Experimental results

Experiment gives Fe (polycrystal, random orientation) a Young's modulus of 207 GPa.

Experiments find that Ni (Fm-3m, fcc) has a Young's modulus of 221 GPa.

Experiments find that Ti (α, along c) has a Young's modulus of 145 GPa.

Experiments find that W has a Young's modulus of 406.7 GPa.

Experiment gives Ni (purity >98%) a Young's modulus of 206 GPa.

Experiment gives AuSn (P63/mmc, δ, bulk specimen) a Young's modulus of 71 GPa.

Experiments find that Cu (approximate value) has a Young's modulus of 121 GPa.

Experiment gives Ta (film, 0.1 um thick film) a Young's modulus of 140 GPa.

Experiment gives Cd (sand cast) a Young's modulus of 55 GPa.

Experiment gives Pb a Young's modulus of 15.89 GPa.

Experiments find that Mo2C (P63/mmc, β, hexagonal L'3) has a Young's modulus of 533 GPa.

Experiments find that SiC (4H, 300 K) has a Young's modulus of 501 GPa.

Experiments find that Er has a Young's modulus of 73.4 GPa.

Experiment gives GaN a Young's modulus of 290 GPa.

Experiment gives TiN (film, coating on carburised steel) a Young's modulus of 360 GPa.

Experiments find that Ni (polycrystal, approximate value) has a Young's modulus of 200 GPa.

Experiments find that Fe3Al (Fm-3m, DO3, nominal Fe3Al, alloy listed with about 2.5 wt% Cr and 1 wt% Nb) has a Young's modulus of 140 GPa.

Experiment gives B4C (whisker) a Young's modulus of 448 GPa.

Experiments find that NaCl (polycrystal, random orientation) has a Young's modulus of 37 GPa.

Experiments find that Re (hexagonal close-packed, 293 K) has a Young's modulus of 462 GPa.

Experiment gives MoS2 (film, layer made by duplex sulfurizing treatment) a Young's modulus of 200 GPa.

Experiment gives SiC (ceramic, sintered, dense) a Young's modulus of 400 GPa.

Experiments find that BeO (ceramic, sintered, 3.5% porosity, 296 K) has a Young's modulus of 311 GPa.

Experiment gives C (Fd-3m, diamond, natural diamond) a Young's modulus of 1145 GPa.